| Crystal | Bandgap (eV) |
|---|---|
| Hg3Te2UCl6 | 2.6 |
| HgGa2S4 | 2.84 |